Values from experiment

formula	Curie temperature (experimental) [K]
Nd1.143Fe4B4 (approximate)	7